Values from experiment

- CaAl2Si2O7(OH)2(H2O) (lawsonite, mean over SiO4 tetrahedron, for Si-O): bond length (experimental) 1.633 Å
- V2O3 (corundum, mean over VO6 octahedron, for V-O): bond length (experimental) 2.01 Å
- KIO3 (perovskite, for K-O): bond length (experimental) 3.16 Å
- Cr1.040Fe1.960O4 (Fd-3m, powder, spinel, mean over mixed cations on octahedral B site, for B-O, 298 K): bond length (experimental) 2.057 Å
- Fe3C (cementite, for Fe-C): bond length (experimental) 2.01 Å
- CrO3 (bridging oxygen, for Cr-O): bond length (experimental) 1.748 Å
- V (bcc, for V-V): bond length (experimental) 2.6 Å
- ThTi2O6 (C2/m, synthetic, solid-state reaction at 1610 C, for Th-O): bond length (experimental) 2.35 Å